Measured properties

- W: elastic constant C12 (experimental) 203 GPa
- RbF (Fm-3m, rock salt): elastic constant C12 (experimental) 12.5 GPa
- Ge (Fd-3m, diamond, adiabatic, 298 K): elastic constant C12 (experimental) 48.26 GPa
- Li (Im-3m, bcc, adiabatic, 195 K): elastic constant C12 (experimental) 11.3 GPa
- PbS (galena, 298 K): elastic constant C12 (experimental) 29.8 GPa
- Na (300 K): elastic constant C12 (experimental) 6.24 GPa
- TiO2 (tetragonal): elastic constant C12 (experimental) 176.6 GPa
- Ni2MnGa: elastic constant C12 (experimental) 143 GPa